As measured, In0.76Ga0.24As0.55P0.45 (300 K) is found to have a thermal conductivity of 0.036 W/(cm K).
Co (300 K) was studied experimentally, and its thermal conductivity equals 1 W/(cm K).
As measured, In (150 um thick sample, 300 K) is found to have a thermal conductivity of 0.7 W/(cm K).
C (Fd-3m, film, diamond, CVD dome) was studied experimentally, and its thermal conductivity equals 12 W/(cm K).
CuGaTe2 (I-42d, chalcopyrite) was studied experimentally, and its thermal conductivity equals 0.064 W/(cm K).
As measured, ZnO (ceramic, sintered, density 5.28 g/cm3, 319.3 K) is found to have a thermal conductivity of 0.29 W/(cm K).
Ir (4.2 K) was studied experimentally, and its thermal conductivity equals 5.5 W/(cm K).
Al2O3 (ceramic, 99% alumina substrate) was studied experimentally, and its thermal conductivity equals 0.29 W/(cm K).
As measured, Si (cubic) is found to have a thermal conductivity of 1.6 W/(cm K).
As measured, Fe (purity at least 99.9%, 5 K) is found to have a thermal conductivity of 3.7 W/(cm K).
As measured, Ag2Te is found to have a thermal conductivity of 0.018 W/(cm K).
As measured, Pt (973 K) is found to have a thermal conductivity of 0.79 W/(cm K).